- Mn1.8Fe0.2Sb (for Fe, 80 K): hyperfine field (measured) 57.3 kOe
- Fe0.875S (monoclinic pyrrhotite, site with 31% of Fe, for Fe, 298 K): hyperfine field (measured) 251 kOe
- Fe0.187Co0.813Cl2(H2O)2 (component I, 50% intensity, field near b axis, for Fe, 4.2 K): hyperfine field (measured) 138 kOe
- V2O3 (for V, 0 K): hyperfine field (measured) 185.9 kOe
- Ni (at dilute 181Ta impurities in Ni host, field negative, for Ta, 298 K): hyperfine field (measured) 89.6 kOe
- Fe3O4 (magnetite, octahedral B site, in mixture with iron niobates, for Fe, 298 K): hyperfine field (measured) 468.5 kOe
- Mn3(Fe(CN)6)2(H2O)3 (for Fe, 4.2 K): hyperfine field (measured) 195 kOe
- (Fe0.78Rh0.22)2O3 (R-3c, corundum, for Fe, 82 K): hyperfine field (measured) 530 kOe